Values from experiment

## ZnO (P63mc, wurtzite)
Experimental results
static permittivity: 11

## Pb0.988(Ti0.48Zr0.52)0.976Nb0.024O3 (ceramic, tetragonal perovskite, free, parallel to poling axis)
Experimental results
static permittivity: 1700

## AlN (ceramic, at 1 MHz, typical substrate value)
Experimental results
static permittivity: 8.8

## BaTiO3 (clamped, at 250 MHz, in the basal plane, 298 K)
Experimental results
static permittivity: 2300

## Ca0.65La0.35Ti0.65Ga0.35O3 (ceramic, microwave)
Experimental results
static permittivity: 47

## H2O (ice, low-frequency limit, along c, 273 K)
Experimental results
static permittivity: 91

## SiO2 (amorphous, fused quartz, at 600 GHz, 298 K)
Experimental results
static permittivity: 3.8

## CdSe (P63mc, wurtzite, in the basal plane)
Experimental results
static permittivity: 9.2